Laboratory data

[experimental] Pb3Sb2O8 (cubic, bindheimite type): unit cell = a = 10.64 Å
[experimental] Sc2VO5 (tetragonal): unit cell = a = 6.954 Å, c = 14.572 Å
[experimental] LuFeO3 (orthorhombic): unit cell = a = 5.213 Å, b = 5.547 Å
[experimental] Al2La (Fd-3m, C15 (Cu2Mg type)): unit cell = a = 8.16 Å
[experimental] Fe12Zr2P7 (P-6): unit cell = a = 9 Å, c = 3.592 Å
[experimental] CoAsS (cobaltite, cubic (NiSbS type)): unit cell = a = 5.6 Å
[experimental] Na2.9Ca0.8K0.2Al3.7Si8.3O24.2Cl0.7(CO3)0.2 (P42/n, marialite (scapolite)): unit cell = a = 12.059 Å, c = 7.587 Å
[experimental] Ag3I(NO3)2: unit cell = a = 7.53 Å, b = 12.47 Å, c = 7.86 Å